- BaFe10Mn2O19 (hexaferrite, 2a site, for Fe, 80 K): quadrupole splitting (lab-measured) 0.5 mm/s
- Li2Sn5 (2d site, for Sn, 298 K): quadrupole splitting (lab-measured) 0.67 mm/s
- Ce(Co0.4Fe0.6)Ge3 (polycrystal, paramagnetic state, above 20 K, for Fe): quadrupole splitting (lab-measured) 0.32 mm/s
- SnO (film, α, annealed at 200 C, film also contains SnO2 and Sn, for Sn, 295 K): quadrupole splitting (lab-measured) 1.38 mm/s
- CaZrTi0.8Nb0.6Fe0.6O7 (polycrystal, zirconolite, octahedral Fe site, for Fe, 298 K): quadrupole splitting (lab-measured) 0.74 mm/s
- OsO2 (186Os 137.16 keV line, as eQVzz/4, asymmetry taken as zero, for Os): quadrupole splitting (lab-measured) 1.87 mm/s
- CaTi0.9Fe0.1SiO5 (titanite, octahedral Fe3+, 55% of area, for Fe, 298 K): quadrupole splitting (lab-measured) 0.96 mm/s
- KFe3(SO4)2(OH)6 (jarosite, for Fe, 298 K): quadrupole splitting (lab-measured) 1.16 mm/s
- Mg0.914Fe0.076Al1.999O4 (Fd-3m, spinel, Fe2+, larger-splitting doublet; quenched from 1000 C, for Fe, 240 K): quadrupole splitting (lab-measured) 2.19 mm/s
- Co3(Fe(CN)6)2 (low-spin Fe(III) site, for Fe, 77 K): quadrupole splitting (lab-measured) 0.85 mm/s
- Cu2NiSnS4 (for Sn): quadrupole splitting (lab-measured) 0.9 mm/s
- Ru(NH3)5Cl3 (half e2qQ of the excited state, for Ru, 4.2 K): quadrupole splitting (lab-measured) 0.38 mm/s
- SnO (red, for Sn, 77 K): quadrupole splitting (lab-measured) 2.2 mm/s
- DyCo2Fe2B (6i site, for Fe, 85 K): quadrupole splitting (lab-measured) 1.04 mm/s
- CoFe2O4 (powder, A (tetrahedral) site, 200-500 nm particles, for Fe, 298 K): quadrupole splitting (lab-measured) 0.01 mm/s
- FeAs2 (löllingite, octahedral Fe2+, for Fe, 298 K): quadrupole splitting (lab-measured) 1.65 mm/s
- BaSnCl4 (for Sn): quadrupole splitting (lab-measured) 0.7 mm/s
- Fe3(P2O7)2 (powder, Fe3+ site, for Fe, 295 K): quadrupole splitting (lab-measured) 0.68 mm/s
- FeN0.111 (Fm-3m, austenite, Fe with two nearest N and N in second shell (ordered-model fit), for Fe): quadrupole splitting (lab-measured) 0.95 mm/s
- Mg1.678Fe0.273Mn0.016Ca0.021Ti0.001Cr0.018Si1.982Al0.012O6 (orthopyroxene, Fe2+ at M2 site, for Fe, 300 K): quadrupole splitting (lab-measured) 2.1 mm/s
- Te (for Te, 4.2 K): quadrupole splitting (lab-measured) 7.8 mm/s
- FeWO4 (ferberite, octahedral Fe2+, for Fe, 298 K): quadrupole splitting (lab-measured) 1.49 mm/s
- SnF2 (monoclinic, for Sn): quadrupole splitting (lab-measured) 1.8 mm/s
- LuFe4B (2c site, for Fe, 77 K): quadrupole splitting (lab-measured) 0.66 mm/s